LiNbO3 (at 632.8 nm, r42, unclamped, 298 K) by measurement -> Pockels coefficient 32 pm/V